Measured properties

Task: give the experimental result for MoSe2 (indirect).
Answer: band gap 1.09 eV

Q: What band gap has been measured for GaN (F-43m, zinc-blende, at the Γ point)?
A: 3.2 eV.

Task: give the experimental result for InP (direct, 0 K).
Answer: band gap 1.4 eV

Q: What band gap has been measured for Mg2Sn (298 K)?
A: 0.18 eV.

Task: give the experimental result for SiC (P63mc, 6H, indirect, 300 K).
Answer: band gap 3.0 eV

Q: What band gap has been measured for AgInS2 (bulk)?
A: 1.8 eV.

Task: give the experimental result for Y2O3.
Answer: band gap 6.27 eV

Task: give the experimental result for Si (0 K).
Answer: band gap 1.1 eV